Measured properties

Ru2Si3 (P-4c2, tetragonal high-temperature phase, high-temperature phase, gap derived from resistivity, resistivity vs temperature) | experimental | band gap 0.44 eV
Al0.3Ga0.7As | experimental | band gap 1.77 eV
AgGaGe5Se12 (orthorhombic) | experimental | band gap 2.13 eV
SiC (21R, excitonic gap, 4 K) | experimental | band gap 2.85 eV
Pb0.75Sn0.25Te (77 K) | experimental | band gap 0.08 eV
Pb0.983Eu0.017Te (interband magnetoabsorption, 1.8 K) | experimental | band gap 0.27 eV
CdS (bulk, UV-Vis absorption) | experimental | band gap 2.49 eV
SnS (amorphous, film, indirect, n-type, chemical bath deposited) | experimental | band gap 1.51 eV
ZnO (hexagonal, direct, approximate, 298 K) | experimental | band gap 3.3 eV
Ag2S (approximate) | experimental | band gap 1.1 eV
La3NbO7 (powder) | experimental | band gap 3.9 eV
Hg0.79Cd0.21Te (80 K) | experimental | band gap 0.1 eV
CuSCN (p-type) | experimental | band gap 3.4 eV
Mg0.25Zn0.75O (film, epitaxial film, 300 K) | experimental | band gap 3.8 eV
In2Te3 (α, indirect, optical, 300 K) | experimental | band gap 1.03 eV
SrBi2Ta2O9 (film) | experimental | band gap 4.0 eV
Ga3AsSe3 (sphalerite type) | experimental | band gap 1.7 eV
Al0.3Ga0.7As | experimental | band gap 1.78 eV
K3Ga3Ge7S20 (monoclinic) | experimental | band gap 3.25 eV
CuInS2 (I-42d, film, chalcopyrite, direct, approximate) | experimental | band gap 1.5 eV
Se (gray (γ), hexagonal) | experimental | band gap 1.8 eV
InSe (R3m, γ, PL peak energy, exfoliated multilayer flake about 20 nm thick, photoluminescence, 298 K) | experimental | band gap 1.25 eV
Cu2S (approximate) | experimental | band gap 1.2 eV
GaN (P63mc, film, wurtzite, from near-band-edge emission peak, n-type unintentionally doped, on sapphire, micro-photoluminescence, 298 K) | experimental | band gap 3.42 eV